LaMg₂ has a band gap of 0 eV. It is a metal.

What is the band gap of CoLa₃? It has none, as it is a metal.